Measured properties

- CdS (at 1150 nm, hexagonal (6mm), in the basal plane): refractive index (measured) 2.32
- TiO2 (P42/mnm, at 488 nm, rutile, in the basal plane): refractive index (measured) 2.731
- P (at 589 nm, triclinic, middle principal value): refractive index (measured) 3.2
- CuSO4(H2O)5 (at 589 nm, chalcanthite, single value): refractive index (measured) 1.54
- (H3O)2(UO2)2(PO4)2(H2O)6 (P4/nmm, at 589 nm, chernikovite, synthetic, in the basal plane): refractive index (measured) 1.579
- Na2Ca(PO4)F (at 589 nm, nacaphite): refractive index (measured) 1.515
- AgGaS2 (at 10600 nm, along c, 293 K): refractive index (measured) 2.29
- NaCl (at 10000 nm, cubic): refractive index (measured) 1.4947